Measured properties

Fe0.94Si0.06 (cubic, 298 K) by measurement -> elastic constant C11 222 GPa
InSb (I, 600 K) by measurement -> elastic constant C11 59 GPa
Mg (P63/mmc, hcp, 298 K) by measurement -> elastic constant C11 58 GPa
RbBr by measurement -> elastic constant C11 39 GPa
KAlSi3O8 (microcline, 298 K) by measurement -> elastic constant C11 67 GPa
Sn (I41/amd, white, 288 K) by measurement -> elastic constant C11 75 GPa
H2O (ice, adiabatic, 257 K) by measurement -> elastic constant C11 14 GPa
Al2O3 (R-3c, sapphire (corundum), 298 K) by measurement -> elastic constant C11 495 GPa